{"formula": "SiO2 (amorphous, fused quartz, at 10 GHz, 298 K)", "source": "experimental", "static permittivity": 3.78}
{"formula": "Pb0.98Sr0.02Ni0.01W0.01Mn0.0233Nb0.0467Zr0.4641Ti0.4459O3 (ceramic, poled, free (constant stress), along poling axis, with 0.5 wt% PbO, 0.3 wt% Fe2O3 and 0.25 wt% CeO2 added)", "source": "experimental", "static permittivity": 1504}
{"formula": "PbZn0.2933Nb0.5867Ti0.12O3 (tetragonal perovskite, single-domain, constant stress, along c, 298 K)", "source": "experimental", "static permittivity": 750}
{"formula": "BaTiO3 (film, at 1 MHz, 298 K)", "source": "experimental", "static permittivity": 173}